compound, source, elastic constant C11 [GPa]
Li2B4O7 (tetragonal (4mm)), measured, 135
"Gd3Ga5O12 (garnet, 298 K)", measured, 285
"FeS2 (Pa-3, pyrite, 298 K)", measured, 402
ZnS (298 K), measured, 104
"NaF (villiaumite, 298 K)", measured, 97.1
"Cu0.71Zn0.29 (Fm-3m, A1, adiabatic, 298 K)", measured, 152.1
"Ba8Ga16Ge30 (clathrate type-I, approximate value, 300 K)", measured, 104
InSb, measured, 66.08
"Mg0.8Fe0.2SiO3 (orthorhombic pyroxene, 298 K)", measured, 231
"MnO (manganosite, 298 K)", measured, 226.4
"AgCl (cerargyrite, 298 K)", measured, 60.1
"Na (adiabatic, 298 K)", measured, 7.3
"AgBr (bromyrite, 473 K)", measured, 45.3
"Nb (Im-3m, bcc, adiabatic, 300 K)", measured, 246
"Hf (P63/mmc, hcp, contains 4.1 mass% Zr, 173 K)", measured, 185.9
"NaCl (Fm-3m, halite, 500 K)", measured, 41.16
"BaF2 (cubic, 298 K)", measured, 91.99
"CaF2 (Fm-3m, fluorspar, 298 K)", measured, 164.6
"GaN (P63mc, film, wurtzite, on sapphire)", measured, 365
"CaF2 (adiabatic, 298 K)", measured, 164
KBr (1003 K), measured, 15.1
"Cr (Im-3m, bcc, 300 K)", measured, 348.4
"Ge (diamond structure, 298 K)", measured, 126
"H2O (ice I, 257 K)", measured, 13.5
SrO (200 K), measured, 172.6
InSb (300 K), measured, 64.72
"CsF (Fm-3m, NaCl structure)", measured, 44.06
"Sb (R-3m, α-As type)", measured, 101
Cs (0 K), measured, 2.45
"RbH2PO4 (I-42d, tetragonal, 293 K)", measured, 66.97
"Ca3Al2Si3O12 (grossular garnet, 600 K)", measured, 307.8
Cd, measured, 121